composition & method & elastic constant C11 [GPa] \\
\hline
Li2B4O7 & experiment & 135 \\
Si (cubic) & experiment & 160.1 \\
Ni & experiment & 261 \\
GaSb (F-43m, cubic ZnS structure) & experiment & 88.4 \\
NaF & experiment & 97.1 \\
La2CuO4 (298 K) & experiment & 171.9 \\
Ag & experiment & 132 \\
Ca3TaGa3Si2O14 (langasite type, 298 K) & experiment & 152 \\